Q: What refractive index has been measured for Na2HPO4(H2O)7 (at 589 nm)?
A: 1.442.